| formula | density [g/cm³], lab-measured |
|---|---|
| CsPbBi3S6 (hexagonal, calculated from X-ray cell) | 5.457 |
| SiO2 (cristobalite, listed as specific gravity) | 2.32 |
| NaAlSi3O8 (feldspar) | 2.617 |
| NbSe2 (4H) | 6.46 |
| Al2O3 (polycrystal, Nextel 610 alumina fiber) | 3.9 |
| NaAlSi3O8 (triclinic, synthetic high-temperature alkali feldspar series) | 2.615 |
| NaReO4 (I41/a) | 5.39 |
| HfSiO4 (I41/amd, hafnon (zircon type)) | 6.97 |
| NaBePO4 (beryllonite, specific gravity of mineral) | 2.81 |
| Al18B4O33 (orthorhombic, whisker) | 2.9 |
| La1.85Sr0.15CuO4 (Cmce, powder, orthorhombic, Bmab setting, 60 K) | 7.03 |
| As2O3 (arsenolite) | 3.87 |
| LaC2 (tetragonal) | 5.35 |
| NaEr(SO4)2(H2O) | 3.66 |
| Tl (β) | 11.54 |
| MoSi2 (P6222, C40, hexagonal) | 6.29 |
| TeO2 (tetragonal, X-ray density, 298 K) | 5.99 |
| SiC (whiskers) | 3.22 |
| C (P63/mmc, graphite) | 2.284 |
| Mn13SbSi2O24 (P31m, långbanite, from specific gravity) | 4.9 |
| Ag (wrought metal) | 10.5 |
| Si3N4 (approximate) | 3.2 |
| Pd (specific gravity of solid metal) | 12 |
| FeS2 (Pnnm, marcasite, from X-ray cell) | 4.91 |